Laboratory data

NaNiO2 (C2/m, monoclinic, for Ni-O) by measurement -> bond length 1.95 Å
PdCl2(SCl2)2 (P-1, for Pd-S) by measurement -> bond length 2.292 Å